The band gap of Ga0.51In0.49P is 1.9 eV.

InAs is a narrow-gap material. Its band gap is about 0.36 eV.